{"formula": "WO2.72", "source": "measured", "formation enthalpy [kJ/mol]": -754}
{"formula": "HgF2 (Fm-3m, fluorite (C1), 298.15 K)", "source": "measured", "formation enthalpy [kJ/mol]": -422.6}